Laboratory data

As measured, BN (P63/mmc, hexagonal) is found to have a Vickers or Knoop hardness of 2.3 GPa.